Reported measurements

Measurements on W yield a Young's modulus of 415.3 GPa.

By experiment, one obtains for Pb (Fm-3m, fcc) a Young's modulus of 15.9 GPa.

Measurements on Ni (300 K) yield a Young's modulus of 224.5 GPa.

Measurements on MgO (Fm-3m, rock salt, along [110]) yield a Young's modulus of 308 GPa.

Measurements on PbMg0.3Nb0.6Ti0.1O3 (ceramic, zero electric field, before field softening, 298 K) yield a Young's modulus of 120 GPa.

By experiment, one obtains for TiCoSb (polycrystal, half-Heusler) a Young's modulus of 196 GPa.

Measurements on ZrO2 (ceramic, orthopedic-grade ceramic) yield a Young's modulus of 201 GPa.

Measurements on Mo (773 K) yield a Young's modulus of 283 GPa.

Measurements on Hf (533 K) yield a Young's modulus of 108 GPa.

Measurements on Ta2O5 (film, electron beam evaporated) yield a Young's modulus of 60 GPa.

Measurements on BeO (ceramic, 298 K) yield a Young's modulus of 312 GPa.

Measurements on CaF2 yield a Young's modulus of 96.5 GPa.